Measured properties

By experiment, one obtains for Fe (mostly from low-temperature calorimetry) a Debye temperature of 470 K. Measurements on Zr0.7Ni0.3 yield a Debye temperature of 203 K. By experiment, one obtains for HBr (solid, from low-temperature heat capacity, calorimetric) a Debye temperature of 92 K. By experiment, one obtains for Sr (fit at T near theta/2, calorimetric) a Debye temperature of 170 K. By experiment, one obtains for ZnTe (sphalerite) a Debye temperature of 225 K. Measurements on BP yield a Debye temperature of 1190 K. By experiment, one obtains for CdS (low-temperature limit, T = 0; Mn impurity present, calorimetric) a Debye temperature of 216 K. Measurements on Li (value at absolute zero) yield a Debye temperature of 352 K. By experiment, one obtains for Co (fit where Cv is about half the Dulong-Petit value, calorimetric) a Debye temperature of 385 K. Measurements on Re (resistivity) yield a Debye temperature of 310 K. Measurements on Ag (Bloch-Grüneisen fit to resistivity, resistivity) yield a Debye temperature of 223 K. By experiment, one obtains for In (from elastic constants extrapolated to 0 K, elastic) a Debye temperature of 111 K. Measurements on Si (varies with temperature) yield a Debye temperature of 658 K. By experiment, one obtains for Ba (low-temperature limit, calorimetric, 0 K) a Debye temperature of 110 K. Measurements on PtSb2 (approximate, calorimetric, 100 K) yield a Debye temperature of 280 K. By experiment, one obtains for Eu (limiting value at 0 K; ultrasonic or calorimetric, not stated which) a Debye temperature of 118 K.